Measured properties

Q: What size of the valence band offset has been measured for ZnSe (average value, amorphous and crystalline Ge, with Ge)?
A: 1.4 eV.

Task: give the experimental result for ZnO (with CuIn(S0.75Se0.25)2, CuIn(S0.75Se0.25)2's edge is higher).
Answer: size of the valence band offset 1.8 eV

Task: give the experimental result for InAs (with Ge).
Answer: size of the valence band offset 0.33 eV

Task: give the experimental result for GaN (with Si3N4, Si3N4's edge is higher).
Answer: size of the valence band offset 0.5 eV

Q: What size of the valence band offset has been measured for InAs (InAs grown on GaAs, with GaAs)?
A: 0.17 eV.

Task: give the experimental result for HfO2 (film, ALD oxide, InGaAs strained on GaAs, with In0.25Ga0.75As, In0.25Ga0.75As's edge is higher).
Answer: size of the valence band offset 2.7 eV

Q: What size of the valence band offset has been measured for SiC ((0001) face, with AlN)?
A: 1.4 eV.

Task: give the experimental result for InP (approximate, type-II alignment, with GaAs0.5Sb0.5, GaAs0.5Sb0.5's edge is higher).
Answer: size of the valence band offset 0.62 eV

Q: What size of the valence band offset has been measured for In0.49Ga0.51P (disordered InGaP, lattice-matched, with GaAs, GaAs's edge is higher)?
A: 0.24 eV.

Q: What size of the valence band offset has been measured for InN (film, InN grown on GaN, strained overlayer, with GaN, InN's edge is higher)?
A: 0.93 eV.

Task: give the experimental result for GaSe (amorphous Ge on cleaved GaSe, with Ge).
Answer: size of the valence band offset 0.83 eV

Q: What size of the valence band offset has been measured for InAs (with GaSb)?
A: 0.52 eV.

Task: give the experimental result for SrTiO3 (film, depends on oxygen content, with Si, Si's edge is higher).
Answer: size of the valence band offset 2.4 eV

Q: What size of the valence band offset has been measured for CdTe (film, zincblende, textured CdTe(111) film on WSe2(0001), with WSe2, CdTe's edge is higher)?
A: 0.32 eV.

Task: give the experimental result for InN ((0001) face, with GaN).
Answer: size of the valence band offset 0.59 eV

Task: give the experimental result for GaSe (amorphous Ge on cleaved GaSe, with Ge, Ge's edge is higher).
Answer: size of the valence band offset 0.83 eV

Q: What size of the valence band offset has been measured for C (graphene, oxidized Hf film on graphene/4H-SiC(0001), before 650 C anneal, with HfO2, C's edge is higher)?
A: 1.4 eV.

Q: What size of the valence band offset has been measured for ZnO (with CdS, CdS's edge is higher)?
A: 1.2 eV.

Q: What size of the valence band offset has been measured for ZnO (with CdS, CdS's edge is higher)?
A: 0.96 eV.

Q: What size of the valence band offset has been measured for GaP (with Si, Si's edge is higher)?
A: 0.8 eV.

Task: give the experimental result for Lu2O3 (film, with Si, Si's edge is higher).
Answer: size of the valence band offset 2.6 eV

Task: give the experimental result for ZnO (film, with CuInSe2, CuInSe2's edge is higher).
Answer: size of the valence band offset 2.2 eV

Q: What size of the valence band offset has been measured for TiO2 (film, oxidised Ti film, with Al0.33Ga0.67N, Al0.33Ga0.67N's edge is higher)?
A: 0.01 eV.

Q: What size of the valence band offset has been measured for GaN (film, hexagonal, GaN grown on AlN, with AlN, GaN's edge is higher)?
A: 0.6 eV.

Q: What size of the valence band offset has been measured for ZnTe (with Ge)?
A: 0.95 eV.

Task: give the experimental result for Ge (n-Ge on p-Si heterojunction, with Si, 298 K).
Answer: size of the valence band offset 0.23 eV

Q: What size of the valence band offset has been measured for CuInSe2 (chalcopyrite, with CuInTe2)?
A: 0.85 eV.

Task: give the experimental result for InN (film, nonpolar a-plane cleaved, intrinsic, with GaN, InN's edge is higher).
Answer: size of the valence band offset 0.8 eV

Q: What size of the valence band offset has been measured for GaP (average of several experiments, no intralayer, with Si)?
A: 0.9 eV.

Q: What size of the valence band offset has been measured for CdTe ((111) face, with SiO2, CdTe's edge is higher)?
A: 4.7 eV.

Task: give the experimental result for Ge (strained Ge on (001) Si, with Si, Ge's edge is higher).
Answer: size of the valence band offset 0.81 eV

Q: What size of the valence band offset has been measured for HfO2 (film, ALD film, with GaN, GaN's edge is higher)?
A: 0.5 eV.